Values from experiment

## Al2O3 (R-3c, ceramic, corundum, sintered)
Experimental results
linear thermal expansion coefficient: 7.8 10⁻⁶/K

## Cu0.944Sn0.056 (well-annealed, 10 wt% Sn, provisional values, 500 K)
Experimental results
linear thermal expansion coefficient: 20 10⁻⁶/K

## CrSi2 (298 to 973 K)
Experimental results
linear thermal expansion coefficient: 12.2 10⁻⁶/K

## LiGaO2 (orthorhombic, along a)
Experimental results
linear thermal expansion coefficient: 6 10⁻⁶/K

## Al2O3 (polycrystal, α, grain size 5 um)
Experimental results
linear thermal expansion coefficient: 4.9 10⁻⁶/K

## SnO2 (298 to 623 K)
Experimental results
linear thermal expansion coefficient: 4 10⁻⁶/K

## ZnS (polycrystal, CVD, standard grade, 473 K)
Experimental results
linear thermal expansion coefficient: 7.7 10⁻⁶/K

## Ga (along a)
Experimental results
linear thermal expansion coefficient: 11.5 10⁻⁶/K

## As (along c, 298 K)
Experimental results
linear thermal expansion coefficient: 43 10⁻⁶/K

## SiO2 (amorphous)
Experimental results
linear thermal expansion coefficient: 0.62 10⁻⁶/K

## Ag (mean, from total elongation 0-100 °C, 273 to 373 K)
Experimental results
linear thermal expansion coefficient: 19.5 10⁻⁶/K

## Mo (mean up to 100 C)
Experimental results
linear thermal expansion coefficient: 4.9 10⁻⁶/K

## Al2O3 (along c, 1873 K)
Experimental results
linear thermal expansion coefficient: 11.4 10⁻⁶/K

## Ti (commercially pure grades 1-4)
Experimental results
linear thermal expansion coefficient: 8.6 10⁻⁶/K

## BaBi2B2O7 (polycrystal, crystallised glass, 640 C 24 h, 293 to 573 K)
Experimental results
linear thermal expansion coefficient: 9.6 10⁻⁶/K

## Be (in the basal plane, 291 to 727 K)
Experimental results
linear thermal expansion coefficient: 15.7 10⁻⁶/K